As measured, EuAl3(BO3)4 (monoclinic C2/c) is found to have a unit cell of a = 7.27 Å, b = 9.328 Å, c = 11.074 Å.
As measured, MgGa2O4 (Fd-3m, partly inverse spinel, inversion parameter 0.33) is found to have a unit cell of a = 8.28 Å.
K7Cs6 (P63/mmc) was studied experimentally, and its unit cell equals a = 9.078 Å, c = 32.95 Å.
As measured, Mg(B0.9802C0.0198)2 (polycrystal, magnesium stearate doped tape, C content estimated from a axis, minor MgO) is found to have a unit cell of a = 3.076 Å, c = 3.527 Å.
As measured, Tb3Ru4Ge13 (Pm-3n, Pr3Rh4Sn13 type) is found to have a unit cell of a = 8.966 Å.
As measured, Al83.1Ni4.3Ti12.6 (Fm-3c, cubic, metastable, rapidly solidified alloy) is found to have a unit cell of a = 24.21 Å.
As measured, Nb44Cu6Al36C14 (Fd-3m, eta (filled Ti2Ni type)) is found to have a unit cell of a = 11.75 Å.
Ba7Ga2Sb6 (cubic, 120 K) was studied experimentally, and its unit cell equals a = 10.319 Å.